Values from experiment

## LiH (Fm-3m, rock-salt, 7LiH isotopic composition, 80 K)
Experimental results
unit cell: a = 4.066 Å

## Sr2Fe0.9V0.1MoO6 (I4/m, powder, tetragonal double perovskite, 300 K)
Experimental results
unit cell: a = 5.571 Å, c = 7.892 Å

## GdClH0.73 (R-3m, ZrBr type)
Experimental results
unit cell: a = 3.823 Å, c = 27.557 Å

## Ce0.7Sm0.3O2 (oxygen-deficient, O2-delta)
Experimental results
unit cell: a = 5.439 Å

## La2Ni3Mg3 (Sm2Zn3Mg3 type, fcc)
Experimental results
unit cell: a = 7.036 Å

## Ce2Fe9.40Mn7.60 (P63/mmc, Th2Ni17 type)
Experimental results
unit cell: a = 8.502 Å, c = 8.381 Å

## MnSc2Se4 (Fd-3m, spinel)
Experimental results
unit cell: a = 11.11 Å

## Ca0.5Cd0.5(OH)2 (P-3m1, brucite type)
Experimental results
unit cell: a = 3.5 Å, c = 4.83 Å